compound, source, activation energy of diffusion [eV]
"Be (P63/mmc, hcp, for Be, in the basal plane, 826 to 1297 K)", experimental, 1.66
Ge (for Si), experimental, 3.19
"SiO2 (amorphous, molecular diffusion of dissolved O2, for O)", experimental, 1.1708
"GaAs (for Ag, 773 to 1373 K)", experimental, 0.801
"Be (P63/mmc, hcp, for Be, along c)", experimental, 1.7086
"Pt (bulk self-diffusion, from surface step fluctuations, for Pt)", experimental, 2.75
"BaF2 (Fm-3m, fluorite, extrinsic, Eu-doped, for F)", experimental, 0.62
NaCl (for Sr), experimental, 0.925
"W (Im-3m, bcc, monovacancy term of two-exponential fit, for W, 1700 to 3400 K)", experimental, 5.45
"UO2 (stoichiometric, tracer diffusion, for O)", experimental, 2.58
GaSb (for Cd), experimental, 0.72
"Mg (P63/mmc, hcp, for Al, 573 to 673 K)", experimental, 1.6065
Ag (for Au), experimental, 2.0946
"B4C (ceramic, implanted helium-3, low dose, for He)", experimental, 0.52
"RbCl (intrinsic region, for Na)", experimental, 2.06
"CuInSe2 (film, chalcopyrite, Cd diffusing in from CdS layer, polycrystalline film, for Cd)", experimental, 1.5
Si (for He), experimental, 1.26
"Zr0.84Ca0.16O1.84 (Fm-3m, fluorite, for Ca, 1973 to 2423 K)", experimental, 4.3451
"Si (approximate, neglects concentration effects, for B)", experimental, 3.58
"Al2O3 (α, attributed to extrinsic mechanism, for O)", experimental, 6.37
Nb (for W), experimental, 6.76
"Si (neutral-vacancy term, intrinsic, for Si)", experimental, 4.76
"Fe0.921O (polycrystal, for Fe, 973 to 1273 K)", experimental, 1.31
"HgTe (fast component, for Sn, 473 to 573 K)", experimental, 0.8